Experimental results

As measured, Cu (polycrystal, for Ag) is found to have an activation energy of diffusion of 2 eV. As measured, Fe (Fm-3m, γ, fcc, interstitial, for C) is found to have an activation energy of diffusion of 1.5339 eV. SiO2 (amorphous, film, field-aided Cu ion diffusion at 2.5-6 MV/cm, thermal oxide, for Cu) was studied experimentally, and its activation energy of diffusion equals 1.2 eV. Fe (bcc, ferromagnetic, for Fe, 570 K) was studied experimentally, and its activation energy of diffusion equals 2.88 eV. As measured, KAlSi3O8 (microcline, for O, 673 to 973 K) is found to have an activation energy of diffusion of 1.28 eV. Si (interstitial diffusion, intrinsic Si, combined fit of two data sets, for Mn, 287 to 1473 K) was studied experimentally, and its activation energy of diffusion equals 0.71 eV. Zn (P63/mmc, hcp, for Zn, along c, 573 to 692 K) was studied experimentally, and its activation energy of diffusion equals 0.94 eV. As measured, (InO1.5)0.99(ZrO2)0.01 (ceramic, for O, 786 to 1255 K) is found to have an activation energy of diffusion of 1.8 eV. Ge (component via neutral vacancies, from fitted implanted profiles, for As, 723 to 823 K) was studied experimentally, and its activation energy of diffusion equals 3.4 eV. As measured, NaCl (anion diffusion via vacancy pairs only, from fit to tracer diffusion in divalent-doped crystals, for Cl) is found to have an activation energy of diffusion of 2.49 eV. Cu (fcc, for Cu) was studied experimentally, and its activation energy of diffusion equals 2.04 eV. InSb (low concentration limit, for Au, 413 to 783 K) was studied experimentally, and its activation energy of diffusion equals 0.32 eV.